ThO2 (ceramic, density 9.722 g/cm3) | measured | Poisson's ratio 0.275